Measured properties

Experiment gives Fe4Mo2C (M6C, complex fcc, 50 g load) a microindentation hardness of 1070 kgf/mm².

Experiments find that HfN (Fm-3m, NaCl type) has a microindentation hardness of 1640 kgf/mm².

Experiment gives Ni4B3 a microindentation hardness of 1490 kgf/mm².

Experiments find that Ti5Si3 (hexagonal, 100 g load) has a microindentation hardness of 1000 kgf/mm².

Experiment gives C (diamond, 300 K) a microindentation hardness of 13200 kgf/mm².

Experiments find that Ni (film, deposited at 400-420 °C, 298 K) has a microindentation hardness of 250 kgf/mm².

Experiments find that HfC has a microindentation hardness of 2910 kgf/mm².

Experiment gives YB12 a microindentation hardness of 2500 kgf/mm².

Experiment gives CoSi (1273 K) a microindentation hardness of 115 kgf/mm².

Experiment gives TiSi2 (orthorhombic, 100 g load) a microindentation hardness of 870 kgf/mm².

Experiment gives TiC (cubic) a microindentation hardness of 2900 kgf/mm².

Experiments find that Mn (film, electrodeposited, 0.26% S in deposit) has a microindentation hardness of 980 kgf/mm².